{"formula": "Au (at 600 nm, bulk sample, 298 K)", "source": "experimental", "refractive index": 0.21}
{"formula": "Ca5(PO4)3Cl (P63/m, at 589 nm, chlorapatite, hexagonal, in the basal plane)", "source": "experimental", "refractive index": 1.668}
{"formula": "Na3AlF6 (at 589 nm, cryolite, approximate, mean index)", "source": "experimental", "refractive index": 1.34}
{"formula": "K6Ce4(SO4)9(H2O)8 (C2/c, at 488 nm, monoclinic, least principal value, 298 K)", "source": "experimental", "refractive index": 1.55}
{"formula": "Al2SiO4F2 (at 656.3 nm, topaz, greatest principal value)", "source": "experimental", "refractive index": 1.6226}
{"formula": "SiO2 (amorphous, film, LPCVD from SiCl2H2+N2O at 900 C, contains Cl)", "source": "experimental", "refractive index": 1.46}
{"formula": "LiNbO3 (at 1150 nm, trigonal, along c)", "source": "experimental", "refractive index": 2.15}
{"formula": "LiNbO3 (R3c, at 4000 nm, 0.5 wt% MgO added, along c, 353 K)", "source": "experimental", "refractive index": 2.0582}
{"formula": "Si (Fd-3m, at 12000 nm, diamond)", "source": "experimental", "refractive index": 3.42}
{"formula": "ZrSiO4 (I41/amd, zircon, visible light)", "source": "experimental", "refractive index": 1.92}
{"formula": "Al2SiO5 (Pnma, at 589 nm, sillimanite, mean over optical directions)", "source": "experimental", "refractive index": 1.666}
{"formula": "SiO2 (amorphous, film)", "source": "experimental", "refractive index": 1.45}
{"formula": "MgF2 (at 10000 nm, in the basal plane)", "source": "experimental", "refractive index": 1.21}
{"formula": "Si (Fd-3m, diamond structure)", "source": "experimental", "refractive index": 3.45}
{"formula": "Fe2Al4O3(SiO3)5 (at 589 nm, middle principal value)", "source": "experimental", "refractive index": 1.564}
{"formula": "ZnTe (at 10000 nm, cubic)", "source": "experimental", "refractive index": 2.684}